composition, source, work function [eV]
"Ta (thermionic, paired with emission constant A)", experimental, 4.19
"La (P63/mmc, A3 (hexagonal))", experimental, 3.3